Laboratory data

According to lab measurements, ZnI2 has a heat of fusion of 17 kJ/mol.
In the laboratory, Pb shows a heat of fusion of 4.686 kJ/mol.
According to lab measurements, RbBF4 has a heat of fusion of 19.6 kJ/mol.
According to lab measurements, Ni3S2 has a heat of fusion of 19.7 kJ/mol.
According to lab measurements, Ge has a heat of fusion of 36.9 kJ/mol.
In the laboratory, Rb shows a heat of fusion of 2.34 kJ/mol.
According to lab measurements, RuO4 (difference of sublimation and vaporisation enthalpies, uncertainty 800 cal/mol, 298 K) has a heat of fusion of 10.88 kJ/mol.
In the laboratory, SbBr3 (orthorhombic) shows a heat of fusion of 14.6 kJ/mol.
In the laboratory, Na (Im-3m, bcc) shows a heat of fusion of 2.55 kJ/mol.
In the laboratory, CsF (Fm-3m, B1) shows a heat of fusion of 21.7 kJ/mol.
According to lab measurements, NaI has a heat of fusion of 22.34 kJ/mol.
In the laboratory, TaF5 shows a heat of fusion of 12 kJ/mol.
In the laboratory, Cs (bcc) shows a heat of fusion of 2.087 kJ/mol.
In the laboratory, SeF6 shows a heat of fusion of 7.448 kJ/mol.
In the laboratory, Na2SiO3 shows a heat of fusion of 52 kJ/mol.
In the laboratory, Fe3O4 (Fd-3m, magnetite) shows a heat of fusion of 138 kJ/mol.
According to lab measurements, SeOF2 (Pca21, orthorhombic) has a heat of fusion of 8.1 kJ/mol.
In the laboratory, PbS shows a heat of fusion of 49.4 kJ/mol.
In the laboratory, AsCl3 shows a heat of fusion of 10.21 kJ/mol.
In the laboratory, PbSO4 (monoclinic) shows a heat of fusion of 40.2 kJ/mol.
In the laboratory, Na3AlF6 (Fm-3m, β (cubic cryolite), at 1285 K, from adopted crystal and liquid enthalpies) shows a heat of fusion of 110.04 kJ/mol.
According to lab measurements, Pb (fcc) has a heat of fusion of 4.8 kJ/mol.
In the laboratory, Sc shows a heat of fusion of 14.1 kJ/mol.
In the laboratory, Sb2O3 shows a heat of fusion of 61.5 kJ/mol.
According to lab measurements, N2O (Pa-3) has a heat of fusion of 6.54 kJ/mol.
In the laboratory, Al2O3 (α) shows a heat of fusion of 118.41 kJ/mol.
According to lab measurements, PH3 (I) has a heat of fusion of 1.122 kJ/mol.
In the laboratory, SrTe shows a heat of fusion of 57 kJ/mol.
According to lab measurements, B2S3 (monoclinic) has a heat of fusion of 48.1 kJ/mol.
In the laboratory, Ca2P2O7 (β) shows a heat of fusion of 100.8 kJ/mol.
In the laboratory, ICl (α) shows a heat of fusion of 11.13 kJ/mol.
In the laboratory, NaNO3 (β, 579.2 K) shows a heat of fusion of 14.6 kJ/mol.